Reported measurements

composition, source, defect level above the valence band [eV]
"Si (donor, after electron irradiation, for C interstitial)", lab-measured, 0.3
"Cu2O (film, acceptor, taken as twice the conductivity activation energy, for Cu vacancy)", lab-measured, 0.3
Ge (for Zn), lab-measured, 0.033
"SiC (P63mc, 6H, acceptor, shallow Be centres at Si site, for Be)", lab-measured, 0.42
"GaP (acceptor, for Cu)", lab-measured, 0.53
"GaN (acceptor, -/0 transition, Ga site, for Zn)", lab-measured, 0.4
"Si (hole emission activation energy, for Si di-interstitial)", lab-measured, 0.65
"GaP (deep acceptor, Cu on Ga site, in complex with NN1 pair, for Cu)", lab-measured, 0.51
"Si ((111) face, (0/-) level, at oxidized Si/SiO2 interface, for Pb centre (interface Si dangling bond))", lab-measured, 0.85
"Ge (substitutional acceptor, -/2-, for Cu)", lab-measured, 0.32
"InP (acceptor, for Mn)", lab-measured, 0.27
"Si (donor (0/+), for Pt)", lab-measured, 0.32